When PbO (litharge, 298 K) is measured, the formation enthalpy is -219 kJ/mol. Researchers measured GeO2 (tetragonal, 298 K) and found that its formation enthalpy is -580 kJ/mol. Researchers measured La2O3 (298 K) and found that its formation enthalpy is -1790 kJ/mol. When Na2UO4 (298 K) is measured, the formation enthalpy is -1862 kJ/mol.